Measured properties

## La1.925Sr0.075CuO4 (tetragonal, Sr content estimated from c/a ratio)
Measured results
unit cell: a = 3.802 Å, c = 13.154 Å

## NbF4 (I4/mmm, SnF4 type)
Measured results
unit cell: a = 4.083 Å

## Cs2NaNdBr6 (Fm-3m, cubic elpasolite (K2NaAlF6 type))
Measured results
unit cell: a = 11.446 Å

## CaCO3 (aragonite)
Measured results
unit cell: c = 5.739 Å